[measured] S (above 100 C, for S): activation energy of diffusion = 2 eV
[measured] ZnTe (fast component, for Li, 673 to 973 K): activation energy of diffusion = 0.78 eV
[measured] YH1.63 (high-temperature region above 600 K, from jump frequency, for H): activation energy of diffusion = 1.1 eV
[measured] Ca0.93Na0.07Al1.93Si2.07O8 (plagioclase, in air, for Nd, along perpendicular to [010]): activation energy of diffusion = 4.125 eV
[measured] Cd (P63/mmc, hcp, for Cd, along c, 420 to 600 K): activation energy of diffusion = 0.81 eV
[measured] Au0.2Ni0.8 (for Au, 1123 to 1273 K): activation energy of diffusion = 2.6235 eV
[measured] Al2O3 (for O): activation energy of diffusion = 6.5943 eV
[measured] SiC (α, n-type, for Al, 2073 to 2523 K): activation energy of diffusion = 4.9 eV
[measured] Fe (γ, for N): activation energy of diffusion = 1.4744 eV
[measured] Au (self-diffusion, approximate value, for Au, 559 to 1273 K): activation energy of diffusion = 1.8 eV
[measured] Ag0.70Zn0.30 (for Ag): activation energy of diffusion = 1.56 eV
[measured] Si (Al-implanted, semicontinuous laser annealing, for Al): activation energy of diffusion = 3.4 eV
[measured] RbI (high-temperature region, for Kr): activation energy of diffusion = 0.31 eV
[measured] LiNbO3 (y-cut, x-propagating waveguide, perpendicular to surface, for Ti, in the basal plane): activation energy of diffusion = 2.41 eV
[measured] Ag (for O, 673 to 1173 K): activation energy of diffusion = 0.47701 eV
[measured] TiO2 (for O, 1223 to 1673 K): activation energy of diffusion = 2.86 eV